| composition | hole mass [m_e], measured |
|---|---|
| Si (zone centre, derived from measured valence band parameters, light holes) | 0.16 |
| BiCuSeO (polycrystal, density-of-states, undoped, single parabolic band analysis with acoustic phonon scattering, 298 K) | 0.8 |
| Pb0.94Mn0.06Se (4.8e+20 carriers per cm³, conductivity mass, p-type, approximate, 77 K) | 0.44 |
| ZnSe (F-43m, sphalerite, approximate value) | 0.75 |
| CdTe (F-43m, zincblende, heavy holes) | 0.72 |
| InSb (light holes) | 0.0158 |
| InSb (heavy holes) | 0.5 |
| HgI2 (polaron mass, at 5 K or lower, in the basal plane, 5 K) | 1.025 |
| CuBr (light holes) | 1.1 |
| TlCl (Pm-3m, CsCl structure, polaron mass, X point, along parallel) | 0.58 |
| Sn (α, from low-temperature measurements) | 0.195 |
| Bi2Te3 (band curvature mass, 6 valleys, longitudinal, 298 K) | 0.207 |